Values from experiment

composition & method & refractive index \\
\hline
(NPF2)3 (at 589 nm, middle principal value) & experiment & 1.44 \\
Ca2Ba(CO3)2F2 (Cmcm, at 589 nm, podlesnoite, least principal value) & experiment & 1.5 \\